The band gap is 2.95 eV in silver aluminium oxide (AgAlO₂), against 2.7 eV in AGS (AgGaS₂).